| formula | Vickers hardness [kgf/mm²], experimental |
|---|---|
| Rh (film, electrodeposited from phosphate-sulfate bath at 20 C, 150 g load) | 846 |
| Au (electrodeposited) | 60 |
| Mg (polycrystal, microhardness, 98.5% purity, sintered and hot extruded) | 37 |
| Al2O3 (film, plasma-sprayed coating, 6.5% porosity, 0.05 kgf load) | 1250 |
| ZnO (zincite, natural mineral, 100 g load, perpendicular to cleavage) | 154 |
| Ir (99.93% Ir, vacuum annealed 1.5 h at 2000 C, 1273 K) | 97 |
| ZrB2 | 2250 |
| EuS (load-corrected true hardness) | 152 |
| Al0.3CoCrFeNi (fcc, arc-melted, uncoated, 298 K) | 172 |
| Mo0.978Ta0.022 (411 K) | 127 |
| Al2O3 (R-3c, ceramic, corundum, microhardness, sintered) | 2800 |
| MgB2 (film, nanocrystalline, aerosol-deposited at room temperature, unannealed) | 700 |
| Ni9Sb2S8 (P4/mmm, tučekite, 20 g load, natural mineral with minor Fe, Co) | 718 |
| Mg70Ca10Al20 (amorphous, metallic glass ribbon) | 199 |
| CoAsS (cobaltite) | 1200 |
| As (natural mineral, mean) | 63 |
| NbB | 2200 |
| PdSbSe (P213, milotaite, synthetic, 100 g load) | 465 |
| Ta2N (hexagonal) | 1220 |
| Sb (natural mineral, 100 g load) | 89 |
| Ti (unimplanted, 0.15 N load) | 230 |
| Nb0.965H0.035 (H dissolved in Nb, 298 K) | 88 |
| Ti55Nb30Si15 (amorphous, melt-quenched metallic glass ribbon) | 580 |
| CrN (film, hard coating, load 0.05 kgf, mean of reported values) | 1900 |